KHgSbSe3
Forbidden gap: 1.85 eV

Ge2Sb2Te5
Forbidden gap: 0.5 eV